Reported measurements

Researchers measured Ba2FeMoO6 (powder, cubic double perovskite) and found that its Curie temperature is 345 K.
When ZrZn1.9 (approximate) is measured, the Curie temperature is 26.7 K.
When La0.9Ca0.1MnO3 (at 1610 Oe) is measured, the Curie temperature is 173 K.
Researchers measured YCo11Ti (I4/mmm, ThMn12 type) and found that its Curie temperature is 943 K.
When PrCo2B2 is measured, the Curie temperature is 18 K.
Researchers measured La0.7Ca0.1Pb0.2Mn0.85Al0.075Sn0.075O3 and found that its Curie temperature is 290 K.
Researchers measured Nd2Fe17N2.3 (R-3m, Th2Zn17 type) and found that its Curie temperature is 732 K.
Researchers measured CrS1.194 (polycrystal, NiAs type with ordered vacancies (Cr5S6), ferrimagnetic; antiferromagnetic below about 158 K) and found that its Curie temperature is 305 K.
Researchers measured Eu0.45Ca0.55O and found that its Curie temperature is 44 K.
When La1.2Sr1.8Mn2O7 (approximate, coincides with metal-insulator transition) is measured, the Curie temperature is 120 K.
Researchers measured GdNi2 and found that its Curie temperature is 81 K.
Researchers measured Sr2FeReO6 (perovskite) and found that its Curie temperature is 400 K.